- MnO (Fm-3m, rock salt, 299 K): unit cell (measured) a = 4.445 Å
- NiAl (Pm-3m, CsCl type, 298 K): unit cell (measured) a = 2.874 Å